Reported measurements

Al (polycrystal, 99.992% Al, annealed sheet) | measured | Young's modulus 69 GPa
Si | measured | Young's modulus 157 GPa
Au (fcc, 293 K) | measured | Young's modulus 77 GPa
Cr (293 K) | measured | Young's modulus 280 GPa
Hf0.67Y0.33O1.835 (polycrystal, fluorite, 298 K) | measured | Young's modulus 245 GPa
Al (film, sputtered film) | measured | Young's modulus 64 GPa
ZrN (Fm-3m, B1) | measured | Young's modulus 510 GPa
Cu (polycrystal, average modulus, 298 K) | measured | Young's modulus 110 GPa
Sn (annealed, 293 K) | measured | Young's modulus 50 GPa
Be | measured | Young's modulus 298 GPa
Y3Al5O12 (ceramic, 298 K) | measured | Young's modulus 308 GPa
Pu | measured | Young's modulus 100 GPa
Al (polycrystal, annealed) | measured | Young's modulus 68 GPa
SiC (whisker, along fibre axis) | measured | Young's modulus 689 GPa
Al (approximate average value) | measured | Young's modulus 70 GPa
Ti (representative value) | measured | Young's modulus 105 GPa
BeO | measured | Young's modulus 395 GPa
SiC (film, polycrystalline, APCVD at 1050 C, 2.9 um thick) | measured | Young's modulus 308 GPa
Al (typical approximate value, possibly cold-worked) | measured | Young's modulus 71 GPa
Si (along [100], 298 K) | measured | Young's modulus 129 GPa
Al2O3 (R-3c, polycrystal, corundum, 1473 K) | measured | Young's modulus 364 GPa
WC (P-6m2, WC type, printed only as modulus) | measured | Young's modulus 683 GPa
Cu0.7Zn0.3 (polycrystal, α, hot-rolled plate) | measured | Young's modulus 110 GPa
Fe (approximate typical value) | measured | Young's modulus 210 GPa
AlN (ceramic, >99.8% purity) | measured | Young's modulus 310 GPa
Ni (polycrystal, 298 K) | measured | Young's modulus 215 GPa
Ce0.9Fe3.5Co0.5Sb12 (polycrystal, skutterudite, CGSR and wet-milled powder) | measured | Young's modulus 127 GPa
Ta (bcc, 293 K) | measured | Young's modulus 190 GPa
Be (fibre, 127 um diameter) | measured | Young's modulus 310 GPa
Ni (along [001], 298 K) | measured | Young's modulus 125 GPa
ZrO2 (ceramic, hot isostatically pressed) | measured | Young's modulus 200 GPa
Al2O3 (ceramic, pressureless sintered) | measured | Young's modulus 380 GPa